By experiment, one obtains for Pd (film, at 650 nm) a refractive index of 1.78.
Measurements on NaK2AlF6 (at 589 nm) yield a refractive index of 1.376.
Measurements on Si (at 632 nm, 298 K) yield a refractive index of 3.9.
Measurements on C (Fd-3m, at 600 nm, diamond) yield a refractive index of 2.4159.
Measurements on ZnSeO4(H2O)6 (at 589 nm, least principal value) yield a refractive index of 1.5039.
Measurements on CsI (at 550 nm, Tl-doped scintillator) yield a refractive index of 1.8.
By experiment, one obtains for Ca2PO4OH(H2O)2 (at 589 nm, isoclasite, greatest principal value) a refractive index of 1.58.
Measurements on CaYAlO4 (at 589 nm, middle principal value) yield a refractive index of 1.9077.
Measurements on SiO2 (at 656.3 nm, quartz, 293 K) yield a refractive index of 1.5418.
Measurements on HKMg2B12O21(H2O)9 (at 589 nm, kaliborite, least principal value) yield a refractive index of 1.508.
By experiment, one obtains for CoCl2(H2O)2 (C2/m, at 589 nm, least principal value) a refractive index of 1.626.
By experiment, one obtains for Ca3(AsO4)2(H2O)11 (P-1, at 589 nm, phaunouxite, least principal value) a refractive index of 1.532.
By experiment, one obtains for CaMn(CO3)2 (at 589 nm, in the basal plane) a refractive index of 1.741.
Measurements on Ca2Mg(PO4)2(H2O)2 (P-1, at 589 nm, collinsite, may contain some Fe, least principal value) yield a refractive index of 1.632.
By experiment, one obtains for LiNbO3 (at 435.8 nm, doped with 5 mol% MgO, Li/Nb = 0.97, in the basal plane) a refractive index of 2.3863.
By experiment, one obtains for ZrSiO4 (at 589 nm, zircon, high type, in the basal plane) a refractive index of 1.925.
Measurements on HIO3 (at 1200 nm, α, middle principal value) yield a refractive index of 1.923.
Measurements on NH4H2PO4 (in the basal plane) yield a refractive index of 1.52.
By experiment, one obtains for CsI (at 1030 nm) a refractive index of 1.756.
By experiment, one obtains for Ca2BaSi3O9 (at 656.3 nm, in the basal plane) a refractive index of 1.677.
By experiment, one obtains for KI (at 3000 nm) a refractive index of 1.63.
Measurements on CaMg2Cl6(H2O)12 (at 589 nm, tachhydrite, along c) yield a refractive index of 1.512.
Measurements on KHMg2B12O16(OH)10(H2O)4 (at 589 nm, kaliborite) yield a refractive index of 1.527.
By experiment, one obtains for BaSn0.77Ti0.23Si3O9 (P-6c2, at 589 nm, pabstite, natural, in the basal plane) a refractive index of 1.685.